Measured properties

According to lab measurements, NdOFeAs (P4/nmm, tetragonal, 175 K) has a unit cell of a = 3.96 Å, c = 8.57 Å.
In the laboratory, BaZn5 (orthorhombic) shows a unit cell of a = 10.79 Å, b = 8.44 Å, c = 5.32 Å.
According to lab measurements, LuMnO3 (GdFeO3 type, Pbnm setting) has a unit cell of a = 5.19 Å, b = 5.78 Å, c = 7.28 Å.
In the laboratory, Ni5Zn21 (γ-brass) shows a unit cell of a = 8.9 Å.
According to lab measurements, Cr (α cI2) has a unit cell of a = 2.88 Å.
In the laboratory, MgV2O4 (Fd-3m, spinel) shows a unit cell of a = 8.4 Å.
According to lab measurements, GaN (P63mc, wurtzite) has a unit cell of a = 3.18 Å, c = 5.17 Å.
According to lab measurements, CsK2BiCl6 (monoclinic) has a unit cell of a = 25.65 Å, b = 7.8 Å, c = 12.87 Å.
In the laboratory, CrGa2Sb2 (orthorhombic, metastable, synthesized at 6.3 GPa) shows a unit cell of a = 11.78 Å, b = 5.97 Å, c = 5.9 Å.
According to lab measurements, CsCN (Pm-3m, CsCl type (B2)) has a unit cell of a = 4.26 Å.
In the laboratory, LiZn(H2O)2(BP2O8)(H2O) (hexagonal) shows a unit cell of a = 9.45 Å.
According to lab measurements, SbSI (paraelectric (phase I), 300 K) has a unit cell of a = 8.52 Å, b = 10.13 Å, c = 4.09 Å.
In the laboratory, Na (Im-3m, bcc) shows a unit cell of a = 4.24 Å.
In the laboratory, Dy0.33Ho0.33Er0.33Ni (polycrystal, FeB type, 300 K) shows a unit cell of a = 7.01 Å, b = 4.14 Å, c = 5.43 Å.
In the laboratory, EuFCl (P4/nmm, PbFCl type) shows a unit cell of a = 4.13 Å.
In the laboratory, BP (F-43m, zinc blende) shows a unit cell of a = 4.54 Å.